As measured, ThCl4 is found to have a heat of fusion of 61 kJ/mol.
LuF3 was studied experimentally, and its heat of fusion equals 30.2 kJ/mol.
Ca was studied experimentally, and its heat of fusion equals 8.535 kJ/mol.
NH4I (Fm-3m, rock-salt (B1)) was studied experimentally, and its heat of fusion equals 20.9 kJ/mol.
BaO was studied experimentally, and its heat of fusion equals 57.74 kJ/mol.
HCl (solid) was studied experimentally, and its heat of fusion equals 1.991 kJ/mol.
As measured, Rn is found to have a heat of fusion of 3.347 kJ/mol.
As measured, Ba is found to have a heat of fusion of 7.74 kJ/mol.
Na2S3 was studied experimentally, and its heat of fusion equals 15.56 kJ/mol.
As measured, HgCl2 is found to have a heat of fusion of 19.41 kJ/mol.
As measured, S is found to have a heat of fusion of 1.7175 kJ/mol.
As measured, Cu (Fm-3m, fcc) is found to have a heat of fusion of 13.3 kJ/mol.
CaF2 was studied experimentally, and its heat of fusion equals 29.71 kJ/mol.
SrCl2 was studied experimentally, and its heat of fusion equals 16.2 kJ/mol.
K2SO4 was studied experimentally, and its heat of fusion equals 34.4 kJ/mol.
Fe was studied experimentally, and its heat of fusion equals 15.4 kJ/mol.